Reported measurements

YCo5 (0 K) by measurement -> saturation moment per atom 1.32 μB
Ti0.95Co0.05O2 (film, printed per Co, grown on Al2O3) by measurement -> saturation moment per atom 0.017 μB
GdFe1.6Mn0.4 (Fd-3m, powder, C15 (MgCu2 type), 4.2 K) by measurement -> saturation moment per atom 1.29 μB
Ni (Fm-3m, fcc, 0 K) by measurement -> saturation moment per atom 0.616 μB
Ni3Fe (Pm-3m, Cu3Au type, ordered state, 0 K) by measurement -> saturation moment per atom 1.2 μB
Y2Fe14B (4.2 K) by measurement -> saturation moment per atom 1.8 μB
BaFe12O19 (M-type hexaferrite, 0 K) by measurement -> saturation moment per atom 0.625 μB
Y6(Fe0.2Mn0.8)23 by measurement -> saturation moment per atom 0.172 μB
SmFe10Si2 (I4/mmm, ThMn12 type, 293 K) by measurement -> saturation moment per atom 1.18 μB
Gd2Ni17 (possible nickel contamination, not corrected) by measurement -> saturation moment per atom 0.493 μB
GdFe3 by measurement -> saturation moment per atom 0.468 μB
Cu2MnAl (Fm-3m, L2_1) by measurement -> saturation moment per atom 0.95 μB